formula & method & longitudinal speed of sound [km/s] \\
\hline
C (Fd-3m, diamond) & experiment & 18 \\
Fe0.7Ni0.3 (polycrystal, fcc, austenitic, 30% Ni, 298 K) & experiment & 4.7 \\
Mg & experiment & 5.8 \\
Fe2SiO4 (Pnma, fayalite, Voigt-Reuss-Hill average, 298 K) & experiment & 6.6 \\
Ca0.75Fe4Sb12 (Im-3, polycrystal, skutterudite, 99% dense, 298 K) & experiment & 4.3 \\
AlN & experiment & 11 \\
KF (Fm-3m, rock salt, Hill average of single-crystal constants, 300 K) & experiment & 4.6 \\
PbMoO4 (along [001], 298 K) & experiment & 3.7 \\
CaCO3 (calcite, isotropic polycrystalline average) & experiment & 6.5 \\
Mg0.8Fe0.2SiO3 (bronzite, along [001]) & experiment & 7.9 \\
Fe3O4 (298 K) & experiment & 7.4 \\
Tl3AsS4 (along a) & experiment & 2.1 \\
ZnSe (cubic, along [110], 298 K) & experiment & 4.5 \\
LiIO3 (hexagonal, class 6, along [100]) & experiment & 4.3 \\
W & experiment & 5.2 \\
Sr0.5Ba0.5Nb2O6 (4mm, along [001]) & experiment & 5.5 \\
Mn1.62Fe1.38Al2Si3O12 (Ia-3d, polycrystal, garnet, Hill average from single-crystal data) & experiment & 8.5 \\
Ag (isotropic solid, 293 K) & experiment & 3.6 \\
YFeO3 & experiment & 6.9 \\
SiO2 (α-quartz, along [101]) & experiment & 6.6 \\
PbS (galena, along [100], 298 K) & experiment & 4.1 \\
SrTiO3 (Pm-3m, perovskite, Hill average of single-crystal elastic constants, 298 K) & experiment & 8 \\
Pd77.5Cu6Si16.5 (amorphous, 298 K) & experiment & 4.6 \\
SiO2 (amorphous) & experiment & 6 \\
SrO (Hill average of single-crystal elastic constants, 240 K) & experiment & 5.8 \\
Ge (cubic) & experiment & 5.4 \\
SiO2 (α-quartz, along X) & experiment & 5.7 \\
Si (along [110], 298 K) & experiment & 9.1 \\
KF (Fm-3m, rock salt, Hill average of single-crystal constants, 295 K) & experiment & 4.6 \\
CaMg(CO3)2 (dolomite) & experiment & 7.3 \\
V & experiment & 6 \\
Ge (Fd-3m, diamond, along [110]) & experiment & 5.4 \\